| formula | monoclinic angle β [°], experimental |
|---|---|
| Fe3Sn2 (monoclinic) | 103 |
| NaV(HPO4)2 | 90.07 |
| Cs4Sn2Se6 (monoclinic) | 135.15 |
| Zn5(OH)8(NO3)2(H2O)2 | 93.28 |